- Mg6Al2(OH)16CO3(H2O)4 (manasseite): density (measured) 2 g/cm³
- KAlSi3O8 (synthetic high-temperature alkali feldspar, specific gravity): density (measured) 2.6 g/cm³
- Pb3MgNb2O9: density (measured) 8 g/cm³
- TiAl (face-centred tetragonal): density (measured) 3.9 g/cm³
- SiI4: density (measured) 4.1 g/cm³
- Be2SiO4: density (measured) 3 g/cm³
- Cu2(OH)3Cl (Pnma, atacamite): density (measured) 3.8 g/cm³
- Pb(Co0.33Nb0.67)O3 (perovskite-type): density (measured) 8.5 g/cm³
- C (amorphous, film, ta-C, tetrahedral amorphous carbon, 80-88% sp3, hydrogen-free): density (measured) 3.1 g/cm³
- NaAlSi2O6(H2O) (analcite, natural sample): density (measured) 2.3 g/cm³
- CrCl3: density (measured) 3 g/cm³
- Dy (hcp): density (measured) 8.6 g/cm³
- HgI2 (coccinite): density (measured) 6.3 g/cm³
- Cu2GeTe3 (tetragonal ZnS-type): density (measured) 6.2 g/cm³
- Pu (theoretical density, Pu-238, 773 K): density (measured) 16 g/cm³
- Fe3O4 (magnetite, natural mineral, variable): density (measured) 5.2 g/cm³